Experimental results

When Cu (Fm-3m, fcc, 298.15 K) is measured, the heat capacity is 24 J/(mol K).
When LiAlH4 (298 K) is measured, the heat capacity is 83 J/(mol K).
When ZnS (sphalerite, 298.15 K) is measured, the heat capacity is 46 J/(mol K).
When AlCl3(H2O)6 (hexagonal, 298 K) is measured, the heat capacity is 297 J/(mol K).
Researchers measured CaSiO3 (pseudo-wollastonite, 298 K) and found that its heat capacity is 86 J/(mol K).
When BeI2 (298 K) is measured, the heat capacity is 69 J/(mol K).
When NiS is measured, the heat capacity is 47 J/(mol K).
Researchers measured Ag (300 K) and found that its heat capacity is 25 J/(mol K).
Researchers measured KH2AsO4 (298 K) and found that its heat capacity is 127 J/(mol K).
When Cd (298 K) is measured, the heat capacity is 26 J/(mol K).
When PbO (yellow) is measured, the heat capacity is 49 J/(mol K).
Researchers measured Ag (298 K) and found that its heat capacity is 25 J/(mol K).
When Ce (293 to 373 K) is measured, the heat capacity is 30 J/(mol K).
Researchers measured SrSiO3 (C2, monoclinic, 298 K) and found that its heat capacity is 88 J/(mol K).
When B2O3 (amorphous, 298 K) is measured, the heat capacity is 63 J/(mol K).
Researchers measured SrO (298.15 K) and found that its heat capacity is 45 J/(mol K).